Experimental results

- PbCuNd(CO3)3(OH)(H2O)1.5 (Pnma, schuilingite-(Nd), calculated from X-ray cell): density (lab-measured) 4.6 g/cm³
- CsBr (cubic): density (lab-measured) 4.4 g/cm³
- CaSO4 (anhydrite, printed as specific gravity): density (lab-measured) 3 g/cm³
- Cs (bcc, 227 K): density (lab-measured) 1.9 g/cm³
- Zn: density (lab-measured) 7.2 g/cm³
- CdS (Te-doped): density (lab-measured) 4.8 g/cm³
- Sn (β): density (lab-measured) 7.3 g/cm³
- Pu (α, primitive monoclinic, 294 K): density (lab-measured) 20 g/cm³